compound	superconducting temperature (measured) [K]
Ti0.601Nb0.359Mn0.040 (Im-3m, bcc, transition midpoint; beta-annealed and quenched)	8
Nb0.062Mo0.251Re0.202Ru0.374Rh0.110 (hcp)	6.51